{"formula": "Ge (L valley, transverse)", "source": "lab-measured", "electron mass [m_e]": 0.082}
{"formula": "GaAs (300 K)", "source": "lab-measured", "electron mass [m_e]": 0.067}
{"formula": "Ti0.94Nb0.06O2 (I41/amd, film, anatase, Drude fit, degenerately Nb-doped, epitaxial (012) film, along c)", "source": "lab-measured", "electron mass [m_e]": 3.9}
{"formula": "In2Te3 (α (ordered, low-temperature), approximate, from transport in intrinsic region)", "source": "lab-measured", "electron mass [m_e]": 0.7}
{"formula": "Ga0.47In0.53As (band edge)", "source": "lab-measured", "electron mass [m_e]": 0.041}
{"formula": "SiC (6H, longitudinal)", "source": "lab-measured", "electron mass [m_e]": 2}
{"formula": "CdSe (P63mc, wurtzite, in the basal plane)", "source": "lab-measured", "electron mass [m_e]": 0.13}
{"formula": "InSb (conduction band bottom, 298 K)", "source": "lab-measured", "electron mass [m_e]": 0.013}
{"formula": "InAs (F-43m, zincblende, 300 K)", "source": "lab-measured", "electron mass [m_e]": 0.023}
{"formula": "InSb", "source": "lab-measured", "electron mass [m_e]": 0.013}
{"formula": "CdTe (polaron mass, at resonance energy 0.29 meV)", "source": "lab-measured", "electron mass [m_e]": 0.096}
{"formula": "HgTe0.3Se0.7 (F-43m, polycrystal, 1e+18 carriers per cm³, zincblende, 373 K)", "source": "lab-measured", "electron mass [m_e]": 0.034}
{"formula": "InAs (n-type, band edge)", "source": "lab-measured", "electron mass [m_e]": 0.025}
{"formula": "GaP (longitudinal)", "source": "lab-measured", "electron mass [m_e]": 2}
{"formula": "CdS (P63mc, wurtzite, longitudinal)", "source": "lab-measured", "electron mass [m_e]": 0.15}